Experimental results

As measured, ZnSnP2 (direct, 298 K) is found to have a band gap of 1.66 eV.
As measured, K4Nb6O17 (approximate value) is found to have a band gap of 3.3 eV.
ZnS2 was studied experimentally, and its band gap equals 2.7 eV.
As measured, CdS (0 K) is found to have a band gap of 2.6 eV.
AgAlS2 (chalcopyrite) was studied experimentally, and its band gap equals 3.13 eV.
CdS was studied experimentally, and its band gap equals 2.56 eV.
As measured, CuAlGeSe4 (tetragonal) is found to have a band gap of 2.25 eV.
As measured, K3Sb (p-type photocathode) is found to have a band gap of 1.4 eV.